Laboratory data

## LiF (lattice part, isotopically pure 7Li, 273 K)
Experimental results
thermal conductivity: 0.1 W/(cm K)

## Al2O3 (ceramic, Al23 grade)
Experimental results
thermal conductivity: 0.35 W/(cm K)

## Ba (provisional value, 273.2 K)
Experimental results
thermal conductivity: 0.185 W/(cm K)

## MoSi2 (polycrystal, 573 K)
Experimental results
thermal conductivity: 0.485 W/(cm K)

## TiN (ceramic, 88% dense, nitrogen-deficient, 783.2 K)
Experimental results
thermal conductivity: 0.266 W/(cm K)

## TiO2 (in the basal plane, 293 K)
Experimental results
thermal conductivity: 0.088 W/(cm K)

## C (film, diamond, high-conductivity heat-sink grade film)
Experimental results
thermal conductivity: 18.5 W/(cm K)

## As2Te3 (lattice part, 300 K)
Experimental results
thermal conductivity: 0.025 W/(cm K)

## Rh (fcc, 273 to 373 K)
Experimental results
thermal conductivity: 1.5 W/(cm K)

## Al6Si2O13 (mullite, specimen details and porosity not reported, 362.3 K)
Experimental results
thermal conductivity: 0.0301 W/(cm K)

## SiC
Experimental results
thermal conductivity: 4.75 W/(cm K)

## Si (at 273 or 293 K)
Experimental results
thermal conductivity: 1.7 W/(cm K)

## U0.5Zr0.5O2 (ceramic, sintered, 390.2 K)
Experimental results
thermal conductivity: 0.0229 W/(cm K)

## ZrC (ceramic, hot-pressed, 6.13 g/cm3, 11.0 wt% C, 2208.2 K)
Experimental results
thermal conductivity: 0.431 W/(cm K)

## TiN (ceramic, 88% dense, nitrogen-deficient, 623.2 K)
Experimental results
thermal conductivity: 0.262 W/(cm K)

## Y3Fe5O12 (200 K)
Experimental results
thermal conductivity: 0.106 W/(cm K)

## GaN (bulk)
Experimental results
thermal conductivity: 2.3 W/(cm K)

## SnO2 (ceramic, 98 wt% SnO2, bulk density 6.56 g/cm3, 335.2 K)
Experimental results
thermal conductivity: 0.281 W/(cm K)

## TaN
Experimental results
thermal conductivity: 0.096 W/(cm K)

## Pb
Experimental results
thermal conductivity: 0.344 W/(cm K)

## Ag (99.999+% pure, 100 K)
Experimental results
thermal conductivity: 4.5 W/(cm K)

## TiO2 (n-type, conducting (0.0148 ohm cm), 1000 K)
Experimental results
thermal conductivity: 0.034 W/(cm K)

## C (Fd-3m, film, diamond, CVD, Raman line FWHM 4.6 cm-1)
Experimental results
thermal conductivity: 11.3 W/(cm K)

## Al2O3 (R-3c, corundum, along 60 degrees to c, 957.2 K)
Experimental results
thermal conductivity: 0.0871 W/(cm K)